Measured properties

[lab-measured] Fe2MnSi (Fm-3m, L2_1): saturation moment per atom = 0.583 μB